- CoSb3 (Im-3, skutterudite, 298 K): thermal conductivity (experimental) 10 W/(m K)
- SiO2 (amorphous, transparent silica glass, 100 K): thermal conductivity (experimental) 0.684 W/(m K)
- Nb (80 K): thermal conductivity (experimental) 58 W/(m K)
- K0.38Co4Sb12 (filled skutterudite, 298 K): thermal conductivity (experimental) 5.5 W/(m K)
- SiO2 (quartz, in the basal plane, 273 K): thermal conductivity (experimental) 6.82 W/(m K)
- Al (99.999% pure, annealed, 4 K): thermal conductivity (experimental) 1850 W/(m K)
- Cu (373 K): thermal conductivity (experimental) 380 W/(m K)
- Al2O3 (ceramic, α, 99.5% Al2O3 ceramic, density 3.90 g/cm3, 293 K): thermal conductivity (experimental) 29.2 W/(m K)